Values from experiment

formula	unit cell (measured)
InI (orthorhombic)	a = 4.76 Å, b = 12.78 Å, c = 4.912 Å
Ca2.74Pb0.26Zn2.87(TeO6)2 (yafsoanite, cubic)	a = 12.635 Å
MgFe2O4 (Fd-3m, spinel)	a = 8.359 Å
CoMn2O4 (tetragonal spinel)	a = 8.04 Å
CdSeO4(H2O)2	a = 10.42 Å, b = 10.71 Å, c = 9.365 Å
TaBr5 (powder, orthorhombic)	c = 18.6 Å
CaAl2(Al2Si2O10)(OH)2 (margarite)	a = 5.13 Å
Ba7.77Al15.16Si31.07 (polycrystal, clathrate, 298 K)	a = 10.64 Å
Pt7Mg (cubic)	a = 7.824 Å
ScCuSi (hexagonal)	a = 6.44 Å, c = 3.92 Å
YFeO3 (orthorhombic perovskite)	a = 5.283 Å, b = 5.592 Å, c = 7.603 Å
Co21Ge2B6 (Fm-3m, Cr23C6 type (tau))	a = 10.499 Å
Eu5Sn3S12 (orthorhombic, alternative setting, b and c interchanged)	a = 3.924 Å, b = 11.509 Å, c = 20.219 Å
Ir3Si2	c = 5.13 Å
KIO4 (I41/a, H0_4 type)	a = 5.76 Å, c = 12.66 Å
La0.8Sr0.2Co0.95Al0.05O3 (R-3c, polycrystal, rhombohedral perovskite, 298 K)	a = 5.434 Å